[measured] HgTe (near 0 K): gap (negative if inverted) = -0.3 eV
[measured] HgTe (77 K): gap (negative if inverted) = -0.252 eV
[measured] HgTe (0 K): gap (negative if inverted) = -0.28 eV
[measured] HgTe (300 K): gap (negative if inverted) = -0.15 eV